Measurements on Gd3Sc2Ga3O12 (garnet, Cr,Nd-codoped) yield a linear thermal expansion coefficient of 7.47 10⁻⁶/K.

By experiment, one obtains for In (along a, 293 K) a linear thermal expansion coefficient of 52.9 10⁻⁶/K.

By experiment, one obtains for KH2PO4 (at 273 or 293 K, in the basal plane) a linear thermal expansion coefficient of 27 10⁻⁶/K.

Measurements on O2 (solid, averaged over directions, 21 K) yield a linear thermal expansion coefficient of 200 10⁻⁶/K.

Measurements on Si (300 to 1350 K) yield a linear thermal expansion coefficient of 3.97 10⁻⁶/K.

Measurements on Mo (approximate mean, up to 1700 C) yield a linear thermal expansion coefficient of 6.6 10⁻⁶/K.

Measurements on MgCr2O4 (298 K) yield a linear thermal expansion coefficient of 7.1 10⁻⁶/K.

By experiment, one obtains for SiC (ceramic, 97-98% pure, with 2-3 wt% Al2O3) a linear thermal expansion coefficient of 4.7 10⁻⁶/K.

Measurements on InAs (20 K) yield a linear thermal expansion coefficient of -0.56 10⁻⁶/K.

By experiment, one obtains for Al (99.99% Al, mean over range, 293 to 573 K) a linear thermal expansion coefficient of 25.45 10⁻⁶/K.

By experiment, one obtains for Al2O3 (ceramic, 99.7% alumina, bulk density 3.88 g/cm3, 373 to 573 K) a linear thermal expansion coefficient of 7.2 10⁻⁶/K.

By experiment, one obtains for SiC a linear thermal expansion coefficient of 2 10⁻⁶/K.

By experiment, one obtains for Pr2Ni0.8Cu0.2O4 (ceramic, apparent average in air, oxygen-nonstoichiometric, 1210 to 1280 K) a linear thermal expansion coefficient of 12.9 10⁻⁶/K.

By experiment, one obtains for SiC (ceramic, sample density 3.1 g/cm3) a linear thermal expansion coefficient of 3.9 10⁻⁶/K.

Measurements on BeAl2O4 (alexandrite, lightly Cr-doped, along a) yield a linear thermal expansion coefficient of 6 10⁻⁶/K.

Measurements on Pd (99.5% pure) yield a linear thermal expansion coefficient of 11.7 10⁻⁶/K.